Laboratory data

[measured] Na2O2: formation enthalpy = -124 kcal/mol